As measured, HoCo2Si2 is found to have a Curie-Weiss temperature of -10 K. CuCl2(H2O)2 (orthorhombic, from susceptibility above the Néel point) was studied experimentally, and its Curie-Weiss temperature equals -5 K. As measured, GdRu4B4 (I41/acd, LuRu4B4 type) is found to have a Curie-Weiss temperature of 3.3 K. TbRhSn (Fe2P type) was studied experimentally, and its Curie-Weiss temperature equals 4 K. GdNi2B2C (along a) was studied experimentally, and its Curie-Weiss temperature equals 1.3 K. As measured, GdP (Fm-3m, NaCl type) is found to have a Curie-Weiss temperature of 0 K. As measured, NiO(OH) (γ, hydrated sample, NiO1.499 with 1.15 H2O, 77 to 290 K) is found to have a Curie-Weiss temperature of 30 K. USb (Fm-3m, NaCl type) was studied experimentally, and its Curie-Weiss temperature equals 140 K. Tm (powder) was studied experimentally, and its Curie-Weiss temperature equals 10 K. GdAl2 was studied experimentally, and its Curie-Weiss temperature equals 168 K. (NH4)2Ni(SO4)2(H2O)6 was studied experimentally, and its Curie-Weiss temperature equals -4 K. CoSiF6(H2O)6 (low-temperature modification, fit 1.3-4.2 K, along hexagonal axis of room-temperature form, along c) was studied experimentally, and its Curie-Weiss temperature equals -0.19 K. As measured, NdRhPb (P-62m, ZrNiAl type, along a) is found to have a Curie-Weiss temperature of -55 K. YbAlB4 (β, low-temperature Curie-Weiss fit, 6-15 K, 0.1 T, along c) was studied experimentally, and its Curie-Weiss temperature equals -25 K. As measured, HoMn4Al8 (I4/mmm, ThMn12 type) is found to have a Curie-Weiss temperature of -2 K. As measured, ZnCu3(OH)6Cl2 (R-3m, herbertsmithite) is found to have a Curie-Weiss temperature of -300 K. TbCoO3 (powder, fit above 675 K) was studied experimentally, and its Curie-Weiss temperature equals -245 K. As measured, Nd (along c) is found to have a Curie-Weiss temperature of -17 K. As measured, Gd5Pd2 is found to have a Curie-Weiss temperature of 333 K. Er0.8Pr0.2 (polycrystal) was studied experimentally, and its Curie-Weiss temperature equals 38.8 K. As measured, (NH4)2IrCl6 (Fm-3m) is found to have a Curie-Weiss temperature of -20 K. As measured, SmAg2In (Fm-3m, L2_1 (Heusler)) is found to have a Curie-Weiss temperature of -23 K. CuSO4(H2O)5 (field perpendicular to magnetic axis) was studied experimentally, and its Curie-Weiss temperature equals -0.6 K. GdFeO3 (ceramic, perovskite, nanosized grains, about 60 nm, for Gd) was studied experimentally, and its Curie-Weiss temperature equals -7 K.